{"formula": "BeO (ceramic, at 1 MHz, 99.5% BeO, density 2.85-2.88 g/cm3, 298 K)", "source": "measured", "static permittivity": 6.7}
{"formula": "Al2O3 (ceramic, at 10 GHz)", "source": "measured", "static permittivity": 10}
{"formula": "LiTaO3 (clamped, in the basal plane, 298 K)", "source": "measured", "static permittivity": 41}
{"formula": "LiNbO3 (at 1 MHz, along c)", "source": "measured", "static permittivity": 30}
{"formula": "La6Mg4Ta2W2O24 (ceramic, microwave frequency)", "source": "measured", "static permittivity": 26}
{"formula": "TiO2 (at 1 MHz, typical commercial dielectric, 293 K)", "source": "measured", "static permittivity": 100}
{"formula": "Ba2NaNb5O15 (orthorhombic, X-cut thickness-shear transducer plate, along a)", "source": "measured", "static permittivity": 222}
{"formula": "BaTiO3 (film, tetragonal, at 1 kHz, approximate peak at 1 um grain size, poled 10 um annealed film on zirconia, 298 K)", "source": "measured", "static permittivity": 2700}